Mo2C (hexagonal (L'3), X-ray density) | experimental | density 9.2 g/cm³